Reported measurements

[experimental] Hf (4f5/2, for Hf): core-level binding energy = 15.9 eV
[experimental] Zr0.82Y0.18O1.91 (film, cubic, 3d5/2, Y2O3-stabilised ZrO2, fired at 1000 C, for Zr): core-level binding energy = 182.2 eV
[experimental] NaNbO3 (Pmc21, powder, orthorhombic, 1s, for Na): core-level binding energy = 1070.6 eV
[experimental] W (5s1/2, for W): core-level binding energy = 74 eV
[experimental] Pd0.7Ag0.3 (3p1/2, for Ag): core-level binding energy = 602.9 eV
[experimental] ZnO (P63mc, film, wurtzite, Zn 2p1/2, for Zn): core-level binding energy = 1044.3 eV
[experimental] Fe (L2 (2p1/2), relative to Fermi level, for Fe): core-level binding energy = 719.3 eV
[experimental] Rb (2p1/2, for Rb): core-level binding energy = 1865.9 eV
[experimental] Ta (4f7/2, for Ta): core-level binding energy = 21.6 eV
[experimental] Li (1s, for Li): core-level binding energy = 54.9 eV
[experimental] C3N4 (powder, graphitic, 1s, nitrogen in N-(C)3, for N): core-level binding energy = 400 eV
[experimental] SnF2 (3d5/2, C 1s read at 285.8 eV, for Sn): core-level binding energy = 487.3 eV
[experimental] Cd (3d5/2, for Cd): core-level binding energy = 404.7 eV
[experimental] ReO2 (O 1s, average of database entries, for O): core-level binding energy = 530.1 eV
[experimental] SmF3 (3d3/2, relative to vacuum level, for Sm): core-level binding energy = 1118.5 eV
[experimental] Tl (4d3/2, for Tl): core-level binding energy = 407 eV
[experimental] KCl (3p, for K): core-level binding energy = 17.5 eV
[experimental] Ge (3d, for Ge): core-level binding energy = 29.8 eV
[experimental] Cu (film, 3p, lower-energy peak of doublet, after 20 s sputtering, for Cu): core-level binding energy = 75.5 eV
[experimental] Fe2O3 (Fe 2p3/2, for Fe): core-level binding energy = 710.8 eV
[experimental] Au (4d3/2, for Au): core-level binding energy = 353.2 eV
[experimental] Li4GeS4 (powder, S 2p3/2, non-bridging sulfur, for S): core-level binding energy = 160.8 eV
[experimental] WO3 (film, monoclinic, 4f7/2, nanoneedle film, annealed, for W): core-level binding energy = 35.65 eV
[experimental] Hf (5s1/2, for Hf): core-level binding energy = 65 eV